formula, source, gap (negative if inverted) [eV]
"HgTe (Γ6-Γ8 separation, from Kane-model fit to intrinsic sample data)", measured, -0.19